[lab-measured] CeN (Fm-3m, NaCl type): unit cell = a = 5.011 Å
[lab-measured] Co0.2Ni0.5Fe2.3O4 (Fd-3m, powder, spinel): unit cell = a = 8.359 Å
[lab-measured] La0.88Ce0.12FeO3 (powder, 298 K): unit cell = a = 5.561 Å, b = 7.855 Å, c = 5.551 Å
[lab-measured] YBa2Cu3O6 (P4/mmm, powder, tetragonal, 296 K): unit cell = a = 3.858 Å, c = 11.827 Å
[lab-measured] PrSi2 (I41/amd, β, α-ThSi2 type): unit cell = a = 4.14 Å, c = 13.65 Å
[lab-measured] Na5Y4(SiO4)4F: unit cell = a = 11.579 Å, c = 5.396 Å
[lab-measured] PtP2 (Pa-3, pyrite type): unit cell = a = 5.697 Å
[lab-measured] Pb (Fm-3m, fcc, 99.999% Pb, 293 K): unit cell = a = 4.95 Å
[lab-measured] As4S3 (dimorphite): unit cell = a = 11.24 Å, b = 9.9 Å, c = 6.56 Å
[lab-measured] NaAl3(PO4)2(OH)4(H2O)2 (wardite, tetragonal): unit cell = a = 7.03 Å
[lab-measured] Pb2(TeO3)(SO4) (adanite, monoclinic): unit cell = a = 7.383 Å
[lab-measured] AgAlTe2 (I-42d, chalcopyrite): unit cell = a = 6.296 Å, c = 11.83 Å